| formula | mean surface energy [J/m²], experimental |
|---|---|
| Al (fcc, value for 0 K, 0 K) | 1.2 |
| Pb (surface tension of solid, 590 K) | 0.61 |
| Fe (δ, at melting point, in argon) | 1.9 |
| SiO2 | 0.46 |
| MgO (surface enthalpy) | 1 |
| Al2O3 (1273 K) | 1 |
| Fe (γ, 1623 K) | 2.1 |
| Bi (approximate value, 523 K) | 0.55 |
| Au (1303 K) | 1.4 |
| Fe (δ, 1678 to 1788 K) | 1.9 |
| MgO (NaCl structure, surface enthalpy) | 1 |
| Nb (at the melting point) | 2.3 |